Values from experiment

- Si (Fd-3m, diamond, 850 K): linear thermal expansion coefficient (experimental) 4.08 10⁻⁶/K
- SiC (ceramic, commercial dense grade Ceralloy 1461, 293 to 1273 K): linear thermal expansion coefficient (experimental) 4.5 10⁻⁶/K